Measured properties

[measured] NaAlO2 (298 K): heat capacity = 73.64 J/(mol K)
[measured] Mg2SiO4 (forsterite, 298 K): heat capacity = 118.7 J/(mol K)
[measured] C (P63/mmc, graphite, 298 K): heat capacity = 8.52 J/(mol K)
[measured] Zn (mean value, about room temperature to 100 C): heat capacity = 25.7 J/(mol K)
[measured] Al2O3 (from polynomial fit to data, 298 K): heat capacity = 79.112 J/(mol K)
[measured] Ba (Im-3m, bcc): heat capacity = 26.1 J/(mol K)
[measured] ZnSO4 (α, 298.15 K): heat capacity = 99.1 J/(mol K)
[measured] SiC (6H, 300 K): heat capacity = 28.6 J/(mol K)
[measured] SiO2 (amorphous, vitreous silica, SRM 739, 293 K): heat capacity = 43.8 J/(mol K)
[measured] S (rhombic, 288 to 369 K): heat capacity = 23.6 J/(mol K)
[measured] K (bcc, 293 K): heat capacity = 29.6 J/(mol K)
[measured] InP (cubic, 273 K): heat capacity = 44.6 J/(mol K)
[measured] Li2SO4: heat capacity = 118 J/(mol K)
[measured] Sn (mean over range, 273 to 373 K): heat capacity = 27.9 J/(mol K)
[measured] TlBr (cubic): heat capacity = 50.54 J/(mol K)
[measured] FeCl2 (R-3m, 298 K): heat capacity = 76.7 J/(mol K)